Values from experiment

Experiments find that ZnSO4(H2O) (298 K) has a heat capacity of 153.6 J/(mol K). Experiments find that Sm2O3 (298.15 K) has a heat capacity of 114.6 J/(mol K). Experiment gives U (Cmcm, α, 298.15 K) a heat capacity of 27.666 J/(mol K). Experiments find that Ag (298 K) has a heat capacity of 25.36 J/(mol K). Experiments find that CrO3 (298 K) has a heat capacity of 69 J/(mol K). Experiments find that Si (mean over 0 to 100 C, 273 to 373 K) has a heat capacity of 21.1 J/(mol K). Experiment gives Mo (298 K) a heat capacity of 23.7 J/(mol K). Experiments find that Pr (293 K) has a heat capacity of 27.1 J/(mol K).